Laboratory data

Q: What electron mean free path has been measured for Cu?
A: 53 nm.